Reported measurements

[experimental] Ni (273 K): thermal conductivity = 83.7 W/(m K)
[experimental] Al2O3 (ceramic, 99.5% alumina, bulk density 3.85 g/cm3, 473 K): thermal conductivity = 19 W/(m K)
[experimental] SiC (ceramic, β cubic, CVD, 400 K): thermal conductivity = 121 W/(m K)
[experimental] Fe (600 K): thermal conductivity = 54.7 W/(m K)
[experimental] Ag (fcc, 298 K): thermal conductivity = 407 W/(m K)
[experimental] Nb (bcc, 298 K): thermal conductivity = 54.1 W/(m K)
[experimental] Cu (typical engineering value): thermal conductivity = 380 W/(m K)
[experimental] Zr (473 K): thermal conductivity = 20.35 W/(m K)
[experimental] Ca5In2Sb6 (Pbam, 700 K): thermal conductivity = 0.83 W/(m K)
[experimental] Bi2Te3 (total, electrical conductivity 1e5 S/m, 300 K): thermal conductivity = 2.5 W/(m K)
[experimental] MoS2 (film, three-layer, CVD grown, supported on substrate): thermal conductivity = 34 W/(m K)
[experimental] SiC (α, in the basal plane, 100 K): thermal conductivity = 3000 W/(m K)